Measured properties

| formula | defect level below the conduction band [meV], lab-measured |
|---|---|
| ZnSe (donor, Zn site, for Ga) | 27.5 |
| Si (double donor, 0/+, isolated tetrahedral, 1s(A1) ground state, for S) | 318.32 |
| GaN (film, donor, from 1s-2p+ transition extrapolated to zero field, for Si) | 29 |
| ZnS (donor, anion site, for Cl) | 100 |
| SnO2 (donor, activation energy, seen after H2 exposure, for H) | 50 |
| CdTe (F-43m, zincblende, donor, for Al) | 14.05 |
| GaN (donor, Si-doped, extrapolated, for Si) | 29 |
| GaN (shallow donor, Ga site, approximate, for Si) | 30 |
| Si (A centre, for oxygen-vacancy pair) | 180 |
| GaP (for Se) | 102 |
| GaP (donor, P site, for S) | 104.2 |
| Si (double donor, deeper level, photoionization threshold, formed at 600 C, for oxygen-related donor) | 51.8 |
| SiC (P63mc, 6H, vanadium acceptor, k1 site, tentative assignment, for V, 150 to 320 K) | 840 |
| Si (donor ionization energy, for P) | 44 |
| SiC (6H, donor, hexagonal site, for P) | 80 |
| SiC (P63mc, 6H, k1, k2 sites, tentative identification, for C vacancy) | 525 |